Reported measurements

Measurements on TiO2 (I41/amd, anatase, 298 K) yield a heat capacity of 55.5 J/(mol K).
Measurements on Si yield a heat capacity of 20.6 J/(mol K).
Measurements on Ru (mean value, about room temperature to 100 C) yield a heat capacity of 25.8 J/(mol K).
By experiment, one obtains for Ge (300 K) a heat capacity of 23.25 J/(mol K).